Experimental results

[experimental] As4S4 (α, monoclinic, 298.15 K): standard entropy = 254 J/(mol K)
[experimental] Al (298 K): standard entropy = 28 J/(mol K)